Laboratory data

| composition | vacancy formation energy [eV], measured |
|---|---|
| Ni | 1.58 |
| Ta | 3.1 |
| Al | 0.66 |
| Zn | 0.51 |
| Au (Fm-3m, fcc, single vacancy, original analysis) | 0.94 |
| Ag (for Ag) | 1.1 |
| Kr (solid) | 0.077 |
| Cd (hexagonal) | 0.42 |
| Si (float-zone, undoped, 298 to 1448 K) | 3.6 |
| Pt (approximate) | 1.5 |
| Au (average of experimental values) | 1 |
| Au (effective value, low-temperature quenches, 773 K) | 0.92 |
| Au (fcc, monovacancy, from analysis of self-diffusion data) | 0.97 |
| Al (mono-vacancy, from two-vacancy-type analysis of diffusion and concentration data) | 0.65 |
| Ag | 1 |
| Ge (Fd-3m, diamond) | 2.2 |
| Cu (simultaneous fit to several data sets) | 1.28 |
| Pb | 0.5 |
| Ni (for Ni) | 1.6 |
| Ag (single vacancy) | 1.09 |
| Ni (fcc) | 1.79 |
| Cu (monovacancy, trapping model with divacancies and detrapping) | 1.16 |
| Cr (Im-3m, bcc) | 2 |
| Ge (Fd-3m, diamond) | 2.4 |